Reported measurements

formula & method & static permittivity \\
\hline
K2CO3 (at 100 MHz, 288 K) & experiment & 5.6 \\
AlN (ceramic, hot pressed, at 8500 MHz, 773 K) & experiment & 9 \\
Ba2NaNb5O15 (orthorhombic, along a) & experiment & 238 \\
Al2O3 (ceramic, microwave frequency) & experiment & 10 \\
SiC (hexagonal (α), at 100 kHz, 77 K) & experiment & 10 \\
LiTaO3 (constant stress (free), in the basal plane) & experiment & 53 \\
HfO2 (film, crystalline anodic oxide film) & experiment & 21 \\
PbCO3 & experiment & 19 \\
SiO2 (quartz, at 900 GHz, along c, 298 K) & experiment & 4.7 \\
SiO2 (amorphous, fused quartz, at 245 GHz, 298 K) & experiment & 3.8 \\
La2Be2O5 (along a) & experiment & 39 \\
Bi0.3Pb0.7Sc0.3Ti0.6Mn0.0333Nb0.0667O3 (approximate, 298 K) & experiment & 600 \\